Laboratory data

Task: give the experimental result for Ni (saturation moment).
Answer: saturation moment per atom 0.61 μB

Task: give the experimental result for Sm2Co7B3 (P6/mmm).
Answer: saturation moment per atom 0.293 μB

Task: give the experimental result for MgFe2O4 (Fd-3m, polycrystal, spinel, quenched from 1200 C).
Answer: saturation moment per atom 0.296 μB

Q: What saturation moment per atom has been measured for DyAl2 (Fd-3m, C15)?
A: 3.21 μB.

Task: give the experimental result for Ca2FeReO6 (P21/c, double perovskite, at 5 T, 4.2 K).
Answer: saturation moment per atom 0.22 μB

Task: give the experimental result for ZrFe2 (Fd-3m, MgCu2 type).
Answer: saturation moment per atom 1.03 μB

Q: What saturation moment per atom has been measured for BaNi3.19Fe14.81O24.67F2.33 (P63/mmc, W, 0 K)?
A: 0.7126 μB.

Q: What saturation moment per atom has been measured for EuO (from saturation magnetisation at 0 K, 0 K)?
A: 3.45 μB.